Q: What refractive index has been measured for Zn5AgInS7 (at 1064 nm, hexagonal, along c)?
A: 2.34.

Q: What refractive index has been measured for Cu (at 10000 nm)?
A: 10.52.

Q: What refractive index has been measured for Cs2Ce2(SO4)5(H2O)2 (P21/c, monoclinic, greatest principal value)?
A: 1.79.

Task: give the experimental result for UClF3 (orthorhombic).
Answer: refractive index 1.74

Task: give the experimental result for NaH2AsO4(H2O)2 (at 589 nm, orthorhombic, middle principal value).
Answer: refractive index 1.5021

Q: What refractive index has been measured for Al6Si2O13 (at 589 nm, 3/2 mullite, greatest principal value)?
A: 1.654.

Q: What refractive index has been measured for InP (at 1000 nm, 297 K)?
A: 3.327.

Q: What refractive index has been measured for KAl3Si3O10(OH)2 (at 589 nm, muscovite, anisotropic crystal)?
A: 1.59.

Task: give the experimental result for LaF3 (at 1064 nm, in the basal plane, 300 K).
Answer: refractive index 1.592

Q: What refractive index has been measured for Nb2O5 (film)?
A: 2.35.

Q: What refractive index has been measured for BaB2O4 (at 1064 nm, in the basal plane)?
A: 1.65.

Q: What refractive index has been measured for ZnS (uniaxial form, typical value, along c)?
A: 2.358.

Task: give the experimental result for SiO2 (at 589 nm, α-tridymite, least principal value).
Answer: refractive index 1.478

Q: What refractive index has been measured for Si (at 8000 nm)?
A: 3.41.

Q: What refractive index has been measured for MgF2 (at 300 nm, along c)?
A: 1.4055.

Q: What refractive index has been measured for KPu(SO4)2(H2O)1 (at 589 nm, least principal value)?
A: 1.573.